Values from experiment

CaBe(PO4)F (P21/c, at 589 nm, herderite, middle principal value) | experimental | refractive index 1.6
TiO2 (at 589 nm, tetragonal, along c) | experimental | refractive index 2.9
Y2Pt3(CN)12(H2O)21 (at 589 nm, least principal value) | experimental | refractive index 1.6
CdS (uniaxial form, typical value, in the basal plane) | experimental | refractive index 2.5